Experimental results

- UO2 (anion Frenkel pair, for O): Frenkel pair formation energy (measured) 297 kJ/mol
- AgCl (for Ag): Frenkel pair formation energy (measured) 130 kJ/mol
- BaF2 (for F): Frenkel pair formation energy (measured) 190 kJ/mol